Reported measurements

composition & method & unit cell \\
\hline
KCl (0.24% Mn2+ doped, after annealing at 240 C and K4MnCl6 precipitation) & experiment & a = 6.291 Å \\